Values from experiment

composition & method & magnetic anisotropy constant [MJ/m³] \\
\hline
Co (hexagonal, uniaxial Ku1, 298 K) & experiment & 0.412 \\
Fe (K1, approximate, 298 K) & experiment & 0.045 \\
Fe0.926Si0.074 (K1, 3.85 percent Si taken as weight percent) & experiment & 0.028 \\
Fe0.903Si0.097 (K1; 5.1 wt% Si, 300 K) & experiment & 0.0285 \\
Ni0.8Fe2.2O4 (cubic ferrite, 293 K) & experiment & -0.0043 \\
Mn57Ga43 (P4/mmm, film, L10, Ku, perpendicular, 30 nm film on MgO(001)) & experiment & 1.32 \\
FePt (P4/mmm, L1_0, K1, 298 K) & experiment & 5 \\
PtCo (disordered cubic, cubic K1) & experiment & -0.07 \\
Co0.7Zn0.3Fe2O4 (Fd-3m, spinel, 293 K) & experiment & 0.0236 \\
Co (hexagonal, uniaxial constant Ku, rounded value) & experiment & 0.5 \\
Fe2O3 (R-3c, hematite (α, corundum type)) & experiment & 0.009 \\
BaFe12O19 (ceramic, K1, sintered 2 h at 1200 C) & experiment & 0.22 \\
Fe3Si (Fm-3m, D0_3 (AlFe3 type), 0 K) & experiment & 0.0108 \\
Fe0.15Co0.25Ni0.6 (K1; composition in %, 293 K) & experiment & -0.0026 \\
Li0.5Fe2.5O4 (cubic, K1, 298 K) & experiment & -0.0085 \\
Ni49.2Mn29.6Ga21.2 (5M martensite, uniaxial Ku) & experiment & 0.145 \\